Values from experiment

compound, source, activation energy of diffusion [kcal/mol]
PbCl2 (for Pb), lab-measured, 35.8
"Ni (Fm-3m, fcc, slightly curved Arrhenius plot, for Ni)", lab-measured, 68